Experimental results

Experiment gives RbO2 (298 K) a formation enthalpy of -278.7 kJ/mol.